compound, source, stacking-fault energy [J/m²]
Cu (intrinsic), lab-measured, 0.045
"Cu0.85Al0.15 (fcc solid solution, approximate value)", lab-measured, 0.002
"Cu0.945Al0.055 (intrinsic fault, 298 K)", lab-measured, 0.028
"MgAl2O4 (spinel, approximate value, stoichiometric)", lab-measured, 0.2
Pd (298 K), lab-measured, 0.13
"Al (fcc, commercial-purity 1100 aluminium)", lab-measured, 0.166
"Cd (P63/mmc, hcp, basal I1 fault)", lab-measured, 0.175
"TiAl (P4/mmm, (111) face, γ, L1_0, superlattice intrinsic stacking fault)", lab-measured, 0.14
"Ag0.82Mn0.18 (intrinsic fault, 298 K)", lab-measured, 0.022
"CoCrNi (fcc, approximate value)", lab-measured, 0.018
Ni (approximate value), lab-measured, 0.128
"Si (Fd-3m, diamond cubic, extrinsic fault)", lab-measured, 0.06
"GaAs (F-43m, zincblende)", lab-measured, 0.055
"CdSe (P63mc, wurtzite)", lab-measured, 0.014
"Fe (Fm-3m, γ)", lab-measured, 0.075
"Au (fcc, 298 K)", lab-measured, 0.04
Ge, lab-measured, 0.063
"Ti0.46Al0.54 (P4/mmm, gamma, L1_0, superlattice intrinsic fault on {111}, image-shift corrected, 298 K)", lab-measured, 0.14
Th (intrinsic stacking fault), lab-measured, 0.115
"Ti51.5Al47.2Mn1.3 (γ, superlattice intrinsic stacking fault (SISF); nominal alloy composition)", lab-measured, 0.063
"CdTe (F-43m, sphalerite)", lab-measured, 0.0101
"Cu (Fm-3m, fcc, intrinsic)", lab-measured, 0.045
"GaN (P63mc, wurtzite, basal-plane intrinsic I2 fault)", lab-measured, 0.02
"Co (Fm-3m, fcc (α), 773 K)", lab-measured, 0.0135
"Al (fcc, 298 K)", lab-measured, 0.17
"CdS (P63mc, wurtzite)", lab-measured, 0.0087
"Ti0.44Al0.56 (P4/mmm, gamma, L1_0, superlattice intrinsic fault on {111}, image-shift corrected, 298 K)", lab-measured, 0.185
"Cu0.86Ga0.14 (intrinsic fault, 298 K)", lab-measured, 0.004
Cu0.892Ge0.108, lab-measured, 0.005
"Au (Fm-3m, fcc, intrinsic stacking fault)", lab-measured, 0.032
Rh (298 K), lab-measured, 0.33
"Pb (fcc, intrinsic stacking fault)", lab-measured, 0.025